Table 1. Forbidden gap of some solids
Material	Eg (eV)
IrAsSb	0.4
Ir3Si5	1.2
CeIr3	0
Ir3La	0